[measured] TaC (298 to 1773 K): linear thermal expansion coefficient = 7.12 10⁻⁶/K
[measured] SrCl2 (smoothed values, cast specimen, 500 K): linear thermal expansion coefficient = 28.4 10⁻⁶/K
[measured] BaZr0.3Ce0.5Y0.2O3 (perovskite, oxygen-deficient (O3-delta), in air, 873 to 1173 K): linear thermal expansion coefficient = 10.8 10⁻⁶/K
[measured] AgGaS2 (I-42d, powder, chalcopyrite, average over axes, 301 K): linear thermal expansion coefficient = 3.33 10⁻⁶/K